Reported measurements

- I (averaged over directions, 300 K): linear thermal expansion coefficient (lab-measured) 88 10⁻⁶/K
- ZnS (CVD material): linear thermal expansion coefficient (lab-measured) 7.8 10⁻⁶/K
- NbB (1300 to 2300 K): linear thermal expansion coefficient (lab-measured) 13 10⁻⁶/K
- Ti (hexagonal, 273 to 373 K): linear thermal expansion coefficient (lab-measured) 8.4 10⁻⁶/K
- Si (Fd-3m, diamond): linear thermal expansion coefficient (lab-measured) 2.6 10⁻⁶/K
- SnO2 (tetragonal, 298 to 773 K): linear thermal expansion coefficient (lab-measured) 3.4 10⁻⁶/K
- YAlO3 (orthorhombic perovskite, Nd-doped, along b): linear thermal expansion coefficient (lab-measured) 4.3 10⁻⁶/K
- Er2(MoO4)3 (orthorhombic, along c, 298 to 1073 K): linear thermal expansion coefficient (lab-measured) -8.6 10⁻⁶/K
- BeO (300 to 373 K): linear thermal expansion coefficient (lab-measured) 5.4 10⁻⁶/K
- Mg1.5Fe0.5Si2O6 (orthopyroxene, mean from room temperature, along a): linear thermal expansion coefficient (lab-measured) 9.2 10⁻⁶/K
- Cd (in the basal plane, 273 K): linear thermal expansion coefficient (lab-measured) 20 10⁻⁶/K
- AlSb (polycrystal, 345 K): linear thermal expansion coefficient (lab-measured) 4.4 10⁻⁶/K
- Mg2Al4Si5O18 (ceramic, cordierite, 97% dense, 298 to 923 K): linear thermal expansion coefficient (lab-measured) 1.6 10⁻⁶/K
- S (298 K): linear thermal expansion coefficient (lab-measured) 55 10⁻⁶/K
- NaClO3 (unirradiated): linear thermal expansion coefficient (lab-measured) 46 10⁻⁶/K
- NaClO3 (cubic): linear thermal expansion coefficient (lab-measured) 43 10⁻⁶/K